Values from experiment

| formula | diffusion prefactor D0 [cm²/s], lab-measured |
|---|---|
| NaCl (for Sr, 790 to 1068 K) | 0.017 |
| Ta (for N, 323 to 2273 K) | 0.0123 |
| Th (α, solid solution range, for N, 1118 to 1763 K) | 0.0021 |
| Fe3Al2(SiO4)3 (almandine, for O, 1073 to 1273 K) | 6e-05 |
| Fe (0.1-1.0 wt% C, for C, 1023 to 1523 K) | 0.12 |
| Si (interstitial oxygen, combined data from 540 K to melting point, for O) | 0.17 |
| Si (intrinsic, single-negative-vacancy component, for P) | 4.44 |
| Si (for Au) | 0.28 |
| NaCl (for Sr) | 0.0011 |
| V0.85Nb0.15 (intrinsic diffusion coefficient, for V, 1677 to 2023 K) | 0.026 |
| Ti (β, chemical diffusion, 0-10 at.% Mo, for Mo, 1173 to 1573 K) | 0.00013 |
| Nb (for O, 313 to 423 K) | 0.02 |
| Cu (fcc, for T, 720 to 1200 K) | 0.00612 |
| Ag (Fm-3m, fcc, for Pb) | 0.22 |
| Mg2SiO4 (forsterite, Co-Mg interdiffusion, high-temperature regime, for Co, along c, 1573 to 1673 K) | 1900000 |
| Cr (for Cr, 1373 to 2093 K) | 970 |
| InAs (for Zn, 900 to 1200 K) | 0.0037 |
| Pb (for Pb) | 1.37 |
| Al2O3 (high-temperature regime, crushed crystal, recalculated with BET surface area, for O) | 56 |
| Ni (for W) | 2.9 |
| Fe (α, paramagnetic state, magnetic term alpha=0.079, for Ti, 948 to 1173 K) | 2100 |
| GaAs (for Mg, 1073 to 1473 K) | 4e-05 |
| Ge (interstitial, for Li) | 0.005 |
| Ni (for Ni, 1358 to 1573 K) | 2.59 |
| Fe0.6Pd0.4 (polycrystal, for Fe, 1373 to 1523 K) | 0.95 |
| Zr0.99Sn0.01 (for Zr, 1013 to 1100 K) | 5 |
| Cu (for Fe, 1005 to 1297 K) | 1.3 |
| GaAs (for Ag) | 0.0025 |
| NaBr (intrinsic region, for Na) | 0.67 |
| Ni (fcc, self-diffusion, for Ni) | 1.9 |
| Fe0.959Mn0.041 (γ, 0.02 wt% C, for Mn, 1353 to 1723 K) | 0.57 |
| V (polycrystal, for S, 1320 to 1520 K) | 0.031 |